How wide is the gap in CdSc₂S₄? It's 2.3 eV. Cd₃Mg has a gap of 0 eV. It is a metal.